Values from experiment

- Mg2SiO4 (Pnma, olivine, from measured expansion, bulk modulus and heat capacity, 298 K): Grüneisen parameter (measured) 1.165